Measured properties

- Se (α-Se8, monoclinic, mean value, for Se-Se): bond length (measured) 2.336 Å
- Ti (hcp, for Ti-Ti): bond length (measured) 2.91 Å
- CoF2 (P42/mnm, rutile, four bonds to shared edges, for Co-F): bond length (measured) 2.046 Å
- BaS (Fm-3m, rock salt, for Ba-S, 298 K): bond length (measured) 3.185 Å
- Ni24.25Co24.25Fe24.25Cr24.25Pd3 (Fm-3m, fcc, average over all atomic pairs, from average lattice): bond length (measured) 2.5357 Å
- K3Mo2(SO4)4(H2O)3.5 (for Mo-Mo): bond length (measured) 2.16 Å
- SrTe (for Sr-Te): bond length (measured) 3.33 Å
- SnPb2O4 (Pbam, powder, for Pb-O): bond length (measured) 2.194 Å